Table 5. Band-gap energy of some solids
Material	$E_g$ (eV)
CuLa3GeS7	2.57
cuprous azide (CuN3)	4.17